Measured properties

| compound | activation energy of diffusion [kJ/mol], lab-measured |
|---|---|
| Co0.2Ni0.8 (intrinsic diffusion in concentration gradient, for Co, 1263 to 1423 K) | 270 |
| Fe (γ, interstitial diffusion, for C) | 134 |
| Ce (for Ce, 801 to 965 K) | 153.7 |
| Y (α, hexagonal, for Y, along c, 1173 to 1573 K) | 252.5 |
| Fe73Al27 (Im-3m, A2, for Co) | 291 |
| Ag0.0039TaS2 (apparent (chemical) diffusion, intercalated Ag, for Ag, 321 to 365 K) | 48.5 |
| In (for In) | 75 |
| Mo0.3Ti0.7 (polycrystal, for U, 1173 to 1673 K) | 314 |
| Mo (for Re, 1973 to 2473 K) | 396 |
| Fe (Im-3m, α, bcc, paramagnetic range, for Cu) | 238.6 |
| Sn (for Au, along [100], 400 to 510 K) | 74.1 |
| Al0.371Zn0.629 (for Zn, 633 to 678 K) | 84 |
| Al0.057Fe0.943 (polycrystal, for Fe, 1123 to 1458 K) | 245.8 |
| Cu (for Al) | 166 |
| Al2O3 (tritium, for H, 873 to 1273 K) | 239.09 |
| Fe (Fm-3m, γ, for Ni, 1203 to 1323 K) | 280.5 |
| Te (for Hg, 640 to 700 K) | 78 |
| Nb0.05Zr0.90Mo0.05 (polycrystal, for Nb, 1473 to 1773 K) | 234.5 |
| Ni (for Co, 1335 to 1696 K) | 285 |
| Ni (for Cu) | 257.9 |
| Re (for N, 1573 to 2173 K) | 153.7 |
| Mn0.179Ti0.821 (polycrystal, for Ti, 1070 to 1573 K) | 176.3 |
| Co0.25Ni0.75 (intrinsic diffusion in concentration gradient, for Ni, 1263 to 1423 K) | 256 |
| Nb (for Ta, 1376 to 2346 K) | 415.7 |
| In (for In) | 78.5 |
| NaBr (for Br, 920 to 1020 K) | 164 |
| Sn (tetragonal, for Sn, in the basal plane, 455 to 500 K) | 108.4 |
| Co (chemical diffusion, dilute solute, for C, 1073 to 1673 K) | 153.7 |
| Pt (13.9 at.% Cu, for Cu, 1310 to 1730 K) | 233 |
| Nb (bcc, for Nb) | 401 |
| Au0.995Cu0.005 (interdiffusion, for Cu, 659 to 827 K) | 133.1 |
| MgO (Fm-3m, periclase, nominally dry, for O) | 370 |